{"formula": "K2SO4 (given as specific gravity)", "source": "lab-measured", "density [g/cm³]": 2.7}
{"formula": "RbFe(SeO4)2(H2O)12 (alum)", "source": "lab-measured", "density [g/cm³]": 2.1}
{"formula": "Fe3O4 (magnetite, inverse spinel)", "source": "lab-measured", "density [g/cm³]": 5.2}
{"formula": "H2O (C2/c, ice V, high-pressure phase held at 1 atm, 98 K)", "source": "lab-measured", "density [g/cm³]": 1.2}